| composition | Curie temperature [K], measured |
|---|---|
| ZnO (powder, thermally annealed undoped powder, ferromagnetism attributed to oxygen-vacancy clusters) | 340 |
| Nd2Co7B3 (P6/mmm) | 332 |
| La0.7Nd0.05Ba0.25MnO3 | 293 |
| Y(Co0.85Al0.15)2 | 26 |
| La0.7Ca0.3MnO3 (film, approximate, onset in 10 kOe, film on MgO(100)) | 230 |
| HoP | 5.4 |
| Gd82Rh18 (amorphous, melt-spun ribbon) | 111 |
| NpOs2 (Fd-3m, MgCu2 type) | 7.5 |